Measured properties

Ni ((100) face, fcc) was studied experimentally, and its work function equals 4.75 eV.